composition	Néel temperature (experimental) [K]
NaCrS2	18
Nd2CuO4 (I4/mmm, approximate)	280
Mn3Ge (hexagonal)	360
MnTe (hexagonal layers of Mn ions)	307
Ag2NiAlF7	18
CePt2Sn2 (polycrystal, monoclinically distorted tetragonal)	0.88
Dy3Ga5O12 (garnet)	0.373
RbCoCl3(H2O)2	2.975